Experimental results

SrCl2 (Fm-3m, fluorite, Hill average from single-crystal constants, 300 K) was studied experimentally, and its shear modulus equals 14.69 GPa.
As measured, W (approximate value) is found to have a shear modulus of 161 GPa.
As measured, SrCl2 (Fm-3m, fluorite) is found to have a shear modulus of 16.1 GPa.
Cu (along [111]) was studied experimentally, and its shear modulus equals 30.38 GPa.
As measured, KCl (isotropic average from single-crystal constants, 800 K) is found to have a shear modulus of 6.67 GPa.
KI (Fm-3m, rock salt, Hill average of single-crystal constants, 300 K) was studied experimentally, and its shear modulus equals 5.91 GPa.
As measured, VC0.84 (used for 600 C calculation) is found to have a shear modulus of 174.6 GPa.
As measured, Sb (293 K) is found to have a shear modulus of 27.5 GPa.
As measured, Th (Fm-3m, fcc) is found to have a shear modulus of 30.6 GPa.
PbS (galena, isotropic average from single-crystal constants, 298 K) was studied experimentally, and its shear modulus equals 31.9 GPa.
As measured, Be (293 K) is found to have a shear modulus of 140 GPa.
Th (polycrystal, 298 K) was studied experimentally, and its shear modulus equals 30.8 GPa.